Laboratory data

Experiments find that Ca2(SO4)(CO3)(H2O)4 (Pbcn, rapidcreekite, measured specific gravity) has a density of 2.21 g/cm³.

Experiments find that Al2(SO4)2(OH)2(H2O)9 (lapparentite) has a density of 1.892 g/cm³.

Experiments find that CaMg(CO3)2 (dolomite) has a density of 2.88 g/cm³.

Experiments find that N2 (solid) has a density of 1.03 g/cm³.